Reported measurements

In the laboratory, YCo3 (298 K) shows a saturation magnetostriction of 0.4 10⁻⁶. In the laboratory, Fe80B20 (amorphous, melt-quenched ribbon, 298 K) shows a saturation magnetostriction of 32 10⁻⁶. According to lab measurements, Ni (no applied stress) has a saturation magnetostriction of -36 10⁻⁶. According to lab measurements, Fe2.4Ti0.6O4 (titanomagnetite, along [100]) has a saturation magnetostriction of 142 10⁻⁶. In the laboratory, Co0.1Ni0.9Fe2O4 (spinel, along [111]) shows a saturation magnetostriction of -39 10⁻⁶. According to lab measurements, Ni0.482Fe0.518 (cooled at 1.2 C/h, more nearly ordered, along [100], 298 K) has a saturation magnetostriction of 7.4 10⁻⁶. According to lab measurements, Li0.5Fe2.5O4 (spinel, along [100], 293 K) has a saturation magnetostriction of -29 10⁻⁶. According to lab measurements, Fe75Si7B18 (amorphous, melt-quenched ribbon, 298 K) has a saturation magnetostriction of 32 10⁻⁶. According to lab measurements, CoFe2O4 (ceramic, non-oriented, slip cast, before magnetic annealing) has a saturation magnetostriction of -150 10⁻⁶. According to lab measurements, Fe0.5Co0.5 (50% Fe) has a saturation magnetostriction of 70 10⁻⁶. In the laboratory, Ni (Fm-3m, fcc, along [111]) shows a saturation magnetostriction of -24 10⁻⁶. According to lab measurements, NiFe2O4 (polycrystal, cubic) has a saturation magnetostriction of -26 10⁻⁶.